Measured properties

- Be (P63/mmc, polycrystal, hcp, vacuum hot-pressed powder, isotropic, 298 K): shear modulus (lab-measured) 148 GPa
- Se (amorphous): shear modulus (lab-measured) 3.7 GPa
- Ni (298 K): shear modulus (lab-measured) 77.7 GPa
- Ni2SiO4 (Pnma, olivine, isotropic average, 298 K): shear modulus (lab-measured) 80 GPa
- Mo (polycrystal, 293 K): shear modulus (lab-measured) 125.5 GPa
- Ca3Al2(SiO4)3 (Ia-3d, grossular garnet, 1300 K): shear modulus (lab-measured) 93.4 GPa
- Ta (isotropic aggregate, 293 K): shear modulus (lab-measured) 68.9 GPa
- PbS (polycrystal, cubic, isotropic average from single-crystal data, 293 K): shear modulus (lab-measured) 33 GPa
- CsCl (polycrystal, cubic, polycrystalline average calculated from single-crystal elastic data, 293 K): shear modulus (lab-measured) 10 GPa
- SiO2 (alpha quartz): shear modulus (lab-measured) 44.1 GPa
- AgCl0.787Br0.213 (Fm-3m, rock salt, Hill average of single-crystal constants, 298 K): shear modulus (lab-measured) 8.14 GPa
- Sn (tetragonal): shear modulus (lab-measured) 17.7 GPa
- Ti (293 K): shear modulus (lab-measured) 42.1 GPa
- BeO: shear modulus (lab-measured) 159 GPa
- GaAs (along [100], 300 K): shear modulus (lab-measured) 32.6 GPa
- Al57Ti22V21 (P4/mmm, polycrystal, L1_0, approximate value): shear modulus (lab-measured) 75 GPa
- NaBr (polycrystal, 298 K): shear modulus (lab-measured) 12 GPa
- MgAl2O4 (isotropic average from single-crystal moduli, 1000 K): shear modulus (lab-measured) 99.8 GPa
- NaCl (Fm-3m, polycrystal, NaCl structure, Voigt-Reuss-Hill average of single-crystal constants, 298 K): shear modulus (lab-measured) 14.65 GPa
- Al0.1CoCrFeNi (polycrystal, fcc, cold-rolled 50%, textured, along sheet normal direction): shear modulus (lab-measured) 64.17 GPa
- H2O (P63/mmc, ice Ih, 257 K): shear modulus (lab-measured) 3.52 GPa
- TeO2 (tetragonal, Hill average from single-crystal constants, 293 K): shear modulus (lab-measured) 20.42 GPa
- Cu (polycrystal, cold-drawn, approximate value, 298 K): shear modulus (lab-measured) 46.09 GPa
- Cu: shear modulus (lab-measured) 49 GPa